Values from experiment

composition	defect level above the valence band (experimental) [eV]
Ge (acceptor, third of three levels, for Co)	0.48
Ge (acceptor, second of three levels, for Co)	0.25
GaP (acceptor, for Cu, 300 to 450 K)	0.66
Si (hole trap, thermal emission activation energy, B-doped, laser-annealed, for interstitial Fe)	0.45
GaAs (acceptor, Ga site, neutral/negative transition, approximate, for Mn)	0.1
Si (acceptor, for Ga)	0.0723
InP (single acceptor (0/-), for Co)	0.24
Ge (second of two acceptor levels, for vacancy-phosphorus pair)	0.41
Ge (acceptor, substitutional, 0/-, for Cu)	0.04
GaAs (Cu-related, earlier attributed to Ni, for Cu)	0.4
SiC (P63mc, 4H, deep donor, (+/0) level, p-type, electron-irradiated, for C vacancy)	1.47
Si (for MnB complex)	0.55
GaN (film, acceptor level of C on N site, p-type, for C)	0.88
GaP (deep acceptor, Fe3+/Fe2+, p-type, thermal ionization energy, for Fe)	0.7
Si (donor (0/+), for Pt)	0.32
Si (acceptor, substitutional, activation energy, for Cu)	0.46